Laboratory data

- Co (mean coefficient, 473 K): linear thermal expansion coefficient (measured) 14 10⁻⁶/K
- Se (350 K): linear thermal expansion coefficient (measured) 48 10⁻⁶/K
- YAlO3 (orthorhombic perovskite, Nd-doped, along a): linear thermal expansion coefficient (measured) 9.5 10⁻⁶/K
- Si3N4 (ceramic, β, mean up to the stated temperature): linear thermal expansion coefficient (measured) 3.1 10⁻⁶/K
- Y3Al5O12 (Ia-3d, garnet, doped with 1 at.% Nd, along [100], 273 to 523 K): linear thermal expansion coefficient (measured) 8.2 10⁻⁶/K
- Ni (1200 K): linear thermal expansion coefficient (measured) 18 10⁻⁶/K
- ZnO (P63mc, wurtzite, along a): linear thermal expansion coefficient (measured) 6.5 10⁻⁶/K
- Bi (along c, 4 K): linear thermal expansion coefficient (measured) 0.03 10⁻⁶/K
- SiC (F-43m, β): linear thermal expansion coefficient (measured) 4.5 10⁻⁶/K
- Tl (along c, 273 to 373 K): linear thermal expansion coefficient (measured) 28 10⁻⁶/K
- La0.6Sr0.4MnO3: linear thermal expansion coefficient (measured) 13 10⁻⁶/K
- MgAl2O4 (spinel, approximate): linear thermal expansion coefficient (measured) 8.4 10⁻⁶/K